Experimental results

compound, source, Curie temperature [K]
TiBe1.5Cu0.5, experimental, 21
Cu0.55Ni0.45 (annealed), experimental, 10
"SrFe12O19 (ceramic, Grade 8 sintered magnet)", experimental, 720
"Ga0.875Mn0.125As (film, 12.5% Mn doping, optimized annealed film)", experimental, 185
"NdFe11TiN1.5 (I4/mmm, ThMn12 type)", experimental, 740
"NdCo2B2 (I4/mmm, polycrystal, body-centred tetragonal)", experimental, 27
Ni(IO3)2(H2O)2 (approximate), experimental, 3.2
"ErCo4B (P6/mmm, CeCo4B type)", experimental, 386
"Cs2CrCl4 (K2NiF4 type, approximate)", experimental, 58
"EuH2 (Pnma, PbCl2 type)", experimental, 18
"Sr2FeMoO6 (polycrystal, in 0.05 T; partial B-site antisite disorder)", experimental, 417
"Au2MnAl (Fm-3m, Heusler)", experimental, 252
Fe3P, experimental, 686
MnFeP0.45As0.55, experimental, 306
"Eu3Fe5O12 (Ia-3d, garnet)", experimental, 565
"HoMn2 (Fd-3m, C15)", experimental, 26
ErMn0.2Fe0.8O2.8F0.2, experimental, 595
EuS, experimental, 17
"YFe10Cr2 (I4/mmm, ThMn12 type)", experimental, 510
MnSb2Te4 (ferromagnetic samples; others reported antiferromagnetic), experimental, 25
Sr2FeMoO6 (double perovskite), experimental, 420
"Ho3Fe5O12 (Ia-3d, garnet)", experimental, 560
Mn(NH4)2(SO4)2(H2O)6, experimental, 0.18
Sm2Fe17C2.2, experimental, 673
La0.7Sr0.3Mn0.9Ni0.1O3 (R-3c), experimental, 289
La0.7Ca0.3MnO3 (approximate value), experimental, 250
NpNi2, experimental, 32
HoN, experimental, 13
"Sr2CrReO6 (I4/m, double perovskite, 87-90% B-site order)", experimental, 635
Eu2TiO4, experimental, 9
Er3Fe5O12, experimental, 551.4
Eu0.87Ca0.13B6, experimental, 5.5